compound & method & effective paramagnetic moment [μB] \\
\hline
EuCl2 (for Eu, 90 to 292 K) & experiment & 7.9 \\
UBe13 (high-temperature Curie-Weiss fit, for U) & experiment & 3.1 \\
MnF3 (for Mn, 293 K) & experiment & 4.9 \\
Nd5Fe2B6 (Curie-Weiss fit above 150 K, for Fe) & experiment & 3.1 \\
Tb0.05Y0.95Ni2B2C (for Tb, in the basal plane) & experiment & 9.6 \\
K2MoCl6 (for Mo, 298 K) & experiment & 2.3 \\
Ho (fit above 87 K, for Ho) & experiment & 11 \\
Er (for Er) & experiment & 9.8 \\
Si0.99Mn0.01C (polycrystal, 3C, for Mn) & experiment & 2 \\
CoI2 (fit above 195 K, for Co) & experiment & 5 \\
K3MoF6 (cubic, for Mo, 298 K) & experiment & 3.2 \\
TbOs2Si2 (for Tb) & experiment & 10 \\
CaLaBaCu2.79Fe0.21O7 (Curie-Weiss fit 80-300 K, whole moment assigned to Fe, for Fe) & experiment & 3.8 \\
NiRh2O4 (tetragonally distorted spinel, for Ni, 20 to 380 K) & experiment & 3.4 \\
VO2 (P42/mnm, rutile, from susceptibility at this temperature, above the transition, for V, 352 K) & experiment & 1.4 \\
DyBa2Cu3O7 (ceramic, normal state, 315 mT, oxygen content given only as O(9-y), for Dy) & experiment & 9.9 \\